Cs6Mo24Se26 (R-3, within Mo(1) triangle, for Mo-Mo) | lab-measured | bond length 2.645 Å
Cs2Mo6S6 (P63/m, Tl2Mo6Se6 type, shortest of the Mo-chalcogen distances, for Mo-S) | lab-measured | bond length 2.477 Å
LaOCl (P4/nmm, PbFCl type, set of four equal M-Cl bonds, for La-Cl) | lab-measured | bond length 3.18 Å
NaMn(H2PO3)3(H2O) (Pbca, shortest of six, for Mn-O) | lab-measured | bond length 2.137 Å
(NH4)2Cd(H2O)6(SO4)2 (to water oxygen, 2 bonds, for Cd-O) | lab-measured | bond length 2.24 Å
GeO2 (amorphous, for Ge-O, 298 K) | lab-measured | bond length 1.74 Å
Na3(CrMo6O24H6)(H2O)8 (P-1, shortest bond at Mo(2) site, for Mo-O) | lab-measured | bond length 1.699 Å
V7S8 (P3221, eliopoulosite, mean of V5 octahedron, natural crystal with minor Ni, Fe, for V-S) | lab-measured | bond length 2.417 Å